Reported measurements

Task: give the experimental result for CaSO4(H2O)2 (gypsum, 298 K).
Answer: shear modulus 15.7 GPa